- InAs (4-coordinated): bulk modulus (measured) 59.2 GPa
- CdSiP2 (chalcopyrite): bulk modulus (measured) 97 GPa
- Mg0.9Si0.9Al0.2O3 (perovskite, 10% Al2O3, Birch-Murnaghan fit with K'=4, 298 K): bulk modulus (measured) 232 GPa
- Pb (298 K): bulk modulus (measured) 41.7 GPa
- LaS: bulk modulus (measured) 89 GPa
- GdMnO3 (Pnma, powder, orthorhombic distorted perovskite, Birch-Murnaghan fit to 41.6 GPa, 298 K): bulk modulus (measured) 190 GPa
- ZnS (powder, high-pressure phase, extrapolated to zero pressure): bulk modulus (measured) 85 GPa
- Fe2SiO4 (Pnma, fayalite, pressure derivative assumed 4): bulk modulus (measured) 134 GPa
- CaO (lime, adiabatic, 298 K): bulk modulus (measured) 112 GPa
- KF (Fm-3m, rock salt, isothermal, from single-crystal constants, 295 K): bulk modulus (measured) 30.28 GPa
- Sb2O4 (β): bulk modulus (measured) 105 GPa
- MnO (adiabatic, 500 K): bulk modulus (measured) 144.8 GPa
- Os (P63/mmc, hcp): bulk modulus (measured) 380 GPa
- CeB6 (Pm-3m, CaB6 type): bulk modulus (measured) 166 GPa
- CdTe (6-coordinate, high-pressure phase): bulk modulus (measured) 68.7 GPa
- Zn: bulk modulus (measured) 59 GPa
- Pb (293 K): bulk modulus (measured) 42.49 GPa
- LiBr (Fm-3m, rocksalt, 293 K): bulk modulus (measured) 23.8 GPa
- Mg2SiO4 (β-spinel, 300 K): bulk modulus (measured) 174 GPa
- Li: bulk modulus (measured) 12.1 GPa
- CaCO3 (calcite): bulk modulus (measured) 67 GPa
- Lu2O3 (1269 K): bulk modulus (measured) 125 GPa
- KPF6: bulk modulus (measured) 15 GPa
- Ti2GaN (hexagonal, from compression to about 50 GPa): bulk modulus (measured) 189 GPa
- NaBrO3 (adiabatic, 298 K): bulk modulus (measured) 30.8 GPa
- V (Im-3m, bcc, derived from single-crystal elastic constants, 298 K): bulk modulus (measured) 155.6 GPa
- C2N3H (defect-wurtzite): bulk modulus (measured) 258 GPa
- Fe2O3 (R-3c, hematite (corundum), isothermal, K' fixed at 4, 298 K): bulk modulus (measured) 225 GPa
- NH4ClO4 (orthorhombic, third-order Birch-Murnaghan fit to 3 GPa): bulk modulus (measured) 12.7 GPa
- Mg1.8Fe0.2SiO4 (Pnma, olivine, adiabatic, 1000 K): bulk modulus (measured) 117 GPa
- Pb(Mg0.3333Nb0.6667)0.7Ti0.3O3 (ceramic, after DC poling): bulk modulus (measured) 121 GPa
- La (α, 298 K): bulk modulus (measured) 27.9 GPa